Laboratory data

formula, source, monoclinic angle β [°]
K1.284Na0.716Al4(Si3Al)2O20(OH)4 (muscovite 2M1), experimental, 96
"PbEr0.5Nb0.5O3 (ceramic, perovskite, pseudomonoclinic cell of orthorhombic Bmm2, pseudomonoclinic perovskite subcell)", experimental, 91
"Ca10(SiO4)3(SO4)3(OH)2 (hydroxylellestadite, natural mineral, slightly off ideal composition)", experimental, 120
Cs4Ge2Se8 (monoclinic), experimental, 122